- PbS (Fm-3m, rock salt, 300 K): hole mobility (experimental) 700 cm²/(V s)
- CuO (6.7e+16 carriers per cm³, p-type, Hall): hole mobility (experimental) 0.98 cm²/(V s)
- GaAs (film, 1.1e+15 carriers per cm³, p-type, undoped epitaxial layer, 293 K): hole mobility (experimental) 370 cm²/(V s)
- CuInSe2 (film, 1e+16 carriers per cm³, p-type, spray-pyrolysed polycrystalline film, small grains 0.1-0.2 um): hole mobility (experimental) 0.2 cm²/(V s)
- ZnSiAs2 (I-42d, 8.2e+14 carriers per cm³, p-type, vapour transport with HgCl2, Hall, 298 K): hole mobility (experimental) 100 cm²/(V s)
- AlN (P63mc, wurtzite, low doping, 298 K): hole mobility (experimental) 14 cm²/(V s)
- Cu2O (film, p-type, RF sputtered, as-deposited, 8.3 nm grains, Hall): hole mobility (experimental) 0.65 cm²/(V s)
- ZnRh2O4 (amorphous, p-type): hole mobility (experimental) 0.5 cm²/(V s)
- Hg0.806Cd0.194Te (heavy holes, 77 K): hole mobility (experimental) 450 cm²/(V s)
- GaAs (low field, without impurity scattering, 300 K): hole mobility (experimental) 400 cm²/(V s)
- C (2e+18 carriers per cm³, graphite, majority carriers, hot pressed and annealed pyrolytic graphite, in the basal plane, 77 K): hole mobility (experimental) 62000 cm²/(V s)
- GaAs (highest experimental value, Hall, 300 K): hole mobility (experimental) 400 cm²/(V s)
- Si (1.1e+16 carriers per cm³, majority carriers, p-type Czochralski, compensated with B and P): hole mobility (experimental) 320 cm²/(V s)
- Sb2Se3 (lightly doped, 300 K): hole mobility (experimental) 45 cm²/(V s)
- Mg2Ge (298 K): hole mobility (experimental) 110 cm²/(V s)
- GaAs (zincblende, drift, 300 K): hole mobility (experimental) 400 cm²/(V s)